Experimental results

- C (graphite, liquid metal, with In, 1073 K): work of adhesion (lab-measured) 0.1 J/m²
- UO2 (liquid metal, in Ar + H2, with Fe): work of adhesion (lab-measured) 1.11 J/m²